Laboratory data

| formula | work function [eV], measured |
|---|---|
| K (average over several experimental determinations) | 2.2 |